composition	refractive index (measured)
HgGa2S4 (at 650 nm, along c)	2.5264
B(OH)3 (at 589 nm, sassolite, triclinic, middle principal value)	1.461
Al2O3 (ruby, red light, 0.05 wt% Cr2O3 doped, in the basal plane)	1.764
YVO4 (at 589 nm, in the basal plane)	1.9997
NiSO4(H2O)6 (at 656 nm, α, along c)	1.4844
Bi2Te3 (mean over infrared transmission region)	9.2
KBe2BO3F2 (at 589.3 nm, along c)	1.401
CaSiO3 (at 589 nm, parawollastonite, middle principal value)	1.629
Na2SO3 (at 589 nm, hexagonal)	1.565
Ir (at 619.9 nm)	2.5
Fe2Mg5Si8O22(OH)2 (C2/m, at 589 nm, cummingtonite, greatest principal value)	1.663
KBr	1.52